Laboratory data

CaF2 | experimental | elastic constant C44 34 GPa